Laboratory data

Researchers measured Ca2B6O11(H2O)7 (meyerhofferite, specific gravity of mineral) and found that its density is 2.1 g/cm³.
When As2S3 (amorphous) is measured, the density is 3.2 g/cm³.
When BeO (P63mc, wurtzite) is measured, the density is 3 g/cm³.
Researchers measured Cu2(PO4)(OH) (Pnnm, libethenite, X-ray density) and found that its density is 4 g/cm³.
Researchers measured SiO2 (P42/mnm, stishovite) and found that its density is 4.3 g/cm³.
Researchers measured H2O (P63/mmc, ice Ih, at melting point) and found that its density is 0.92 g/cm³.
Researchers measured Ni(NH3)6Cl2 (Fm-3m) and found that its density is 1.5 g/cm³.
Researchers measured MgAl2(SO4)4(H2O)22 (P2, pickeringite, calculated from X-ray cell) and found that its density is 1.8 g/cm³.
Researchers measured CuSO4(H2O)5 (P-1, chalcanthite, 298 K) and found that its density is 2.3 g/cm³.
When Zn (initial density of shock-test sample) is measured, the density is 7.1 g/cm³.
When CoO (293 K) is measured, the density is 6.4 g/cm³.
Researchers measured TeO2 (β) and found that its density is 5.9 g/cm³.
Researchers measured Mn (γ (A6), electrolytic) and found that its density is 7.2 g/cm³.
When YBa2Cu3O7 (oxygen content 7-y, 300 K) is measured, the density is 6.4 g/cm³.
Researchers measured Ga (complex, 298 K) and found that its density is 5.9 g/cm³.
When Ag0.809In0.1425Cd0.0485 is measured, the density is 10 g/cm³.